Reported measurements

## Mo (Im-3m, bcc, theoretical, from lattice parameters, 293 K)
Experimental results
density: 10 g/cm³

## CuHgSeBr (orthorhombic, X-ray density from lattice parameters)
Experimental results
density: 6.9 g/cm³

## Ca2SiO4 (β, 298 K)
Experimental results
density: 3.3 g/cm³

## Se (monoclinic, from specific gravity)
Experimental results
density: 4.5 g/cm³

## Na2Al24O37 (β-alumina, approximate value and composition)
Experimental results
density: 3.3 g/cm³

## Mn (gamma, 293 K)
Experimental results
density: 7.2 g/cm³

## LiBr (Fm-3m, NaCl structure, X-ray density, 298 K)
Experimental results
density: 3.5 g/cm³

## Rb2ZnSi3S8 (triclinic, calculated from X-ray cell)
Experimental results
density: 2.7 g/cm³

## Zr (293 K)
Experimental results
density: 6.5 g/cm³

## Ag2O (cubic, 289.8 K)
Experimental results
density: 7.1 g/cm³

## Pu (γ, 483 K)
Experimental results
density: 17 g/cm³

## KCa4FSi8O20(H2O)8 (P4/mnc, apophyllite)
Experimental results
density: 2.3 g/cm³

## KHCO3
Experimental results
density: 2.2 g/cm³

## ZrO2 (baddeleyite, specific gravity of pigment)
Experimental results
density: 5.7 g/cm³

## MgCr2O4 (magnesiochromite)
Experimental results
density: 4.4 g/cm³

## MoO2.4F0.6 (Pm-3m, ReO3 type)
Experimental results
density: 4.3 g/cm³